According to lab measurements, CaSO4(H2O)2 (component eps11, 298 K) has a static permittivity of 5.1.
According to lab measurements, Ba3CaTa2O9 (ceramic, perovskite, at 7 GHz) has a static permittivity of 30.
In the laboratory, ZnO (P63mc, wurtzite, clamped, in the basal plane) shows a static permittivity of 8.55.
According to lab measurements, Ag3AsS3 (proustite, constant stress, in the basal plane) has a static permittivity of 21.5.
According to lab measurements, Pb0.83La0.2Ti0.95O3 (film, at 1 kHz, sol-gel, random orientation) has a static permittivity of 450.
In the laboratory, LiBr (Fm-3m, NaCl structure, 500 Hz to 20 MHz, 300 K) shows a static permittivity of 13.28.
According to lab measurements, Ba2NaNb5O15 (clamped, along a) has a static permittivity of 215.
In the laboratory, TiO2 (rutile, at 5.5 GHz, along c, 299 K) shows a static permittivity of 163.2.
According to lab measurements, TiO2 (P42/mnm, rutile, neither constant stress nor constant strain, along c) has a static permittivity of 190.
According to lab measurements, Ca2Mg3Nb4TiO17 (ceramic, microwave frequency) has a static permittivity of 26.2.
In the laboratory, LiGaO2 (constant stress, along c) shows a static permittivity of 8.78.
According to lab measurements, Ba4LaTiNb3O15 (ceramic, microwave frequency) has a static permittivity of 52.
According to lab measurements, GaAs (semi-insulating) has a static permittivity of 12.
According to lab measurements, NH4H2AsO4 (at 1 kHz, in the basal plane, 298 K) has a static permittivity of 85.
In the laboratory, LaAlO3 (at 10 GHz, 300 K) shows a static permittivity of 24.2.
According to lab measurements, Zr0.8Sn0.2TiO4 (ceramic, at 6 GHz, sol-gel derived) has a static permittivity of 38.
According to lab measurements, LiTaO3 (at 1 kHz, unclamped, thinned pyroelectric sensor chips, approximate mean, 298 K) has a static permittivity of 44.
In the laboratory, AgGaS2 (I-42d, chalcopyrite) shows a static permittivity of 8.37.
According to lab measurements, BaTiO3 (along a) has a static permittivity of 3600.
According to lab measurements, Si (Fd-3m, diamond, at 7500 MHz, 300 K) has a static permittivity of 11.9.
According to lab measurements, NdAlO3 (trigonal, 298 K) has a static permittivity of 20.
According to lab measurements, AlN (film, clamped, sputtered film, along c) has a static permittivity of 10.5.
According to lab measurements, TiO2 (P42/mnm, ceramic, rutile, 10 kHz to 1 MHz, 298 K) has a static permittivity of 100.
According to lab measurements, Bi2Zn0.6667Nb1.3333O7 (film, cubic, polycrystalline film fired at 650 °C) has a static permittivity of 100.
According to lab measurements, GaSe (in the basal plane) has a static permittivity of 9.8.
In the laboratory, Bi12SiO20 (ceramic, microwave frequency) shows a static permittivity of 37.6.
In the laboratory, CdSe (hexagonal, constant stress, along c, 298 K) shows a static permittivity of 10.65.
According to lab measurements, BaTiO3 (low audio frequency, 298 K) has a static permittivity of 1200.
According to lab measurements, LaNbO4 (ceramic, at microwave frequency) has a static permittivity of 19.3.
According to lab measurements, MgAl2O4 (Fd-3m, ceramic, spinel) has a static permittivity of 9.28.
In the laboratory, Yb2O3 (film, reactively sputtered) shows a static permittivity of 7.1.
According to lab measurements, AlN (ceramic, sintered, at 0.3-10 GHz) has a static permittivity of 8.